| Crystal | Eg (eV) |
|---|---|
| thulium oxide (Tm2O3) | 5.4 |
| Tm2Fe3Si5 | 0 |